Experimental results

As measured, Cd (hcp, for Cd, along c) is found to have an activation energy of diffusion of 0.81 eV.
As measured, Si (for Ge, 1423 to 1623 K) is found to have an activation energy of diffusion of 5.28 eV.
As measured, Al2O3 (R-3c, α, self-diffusion, attributed to intrinsic diffusion, for O) is found to have an activation energy of diffusion of 6.59 eV.
PbSe (for Ag, 673 to 1123 K) was studied experimentally, and its activation energy of diffusion equals 0.35 eV.